Laboratory data

Experiments find that C (graphite, 298 K) has a standard entropy of 1.4 cal/(mol K). Experiments find that V2O3 (298 K) has a standard entropy of 24 cal/(mol K). Experiments find that Na5P3O10 (II, 298 K) has a standard entropy of 87 cal/(mol K). Experiment gives Li2SO4 (II) a standard entropy of 27 cal/(mol K). Experiment gives KBr (298 K) a standard entropy of 23 cal/(mol K). Experiments find that CdSb (298 K) has a standard entropy of 23 cal/(mol K). Experiment gives MgO (298 K) a standard entropy of 6.5 cal/(mol K). Experiment gives Ba(N3)2(H2O) (298 K) a standard entropy of 45 cal/(mol K). Experiments find that Mg2Pb (298 K) has a standard entropy of 28 cal/(mol K). Experiment gives TlBr (298 K) a standard entropy of 29 cal/(mol K). Experiments find that UICl3 (298 K) has a standard entropy of 54 cal/(mol K). Experiments find that Sn (white, tetragonal, 298 K) has a standard entropy of 12 cal/(mol K). Experiment gives Na2S (298 K) a standard entropy of 24 cal/(mol K). Experiments find that V2O4 (P21/c, monoclinic distorted rutile, 298.15 K) has a standard entropy of 24 cal/(mol K). Experiment gives BaCl2 (298 K) a standard entropy of 30 cal/(mol K). Experiments find that C (graphite, 298.15 K) has a standard entropy of 1.4 cal/(mol K).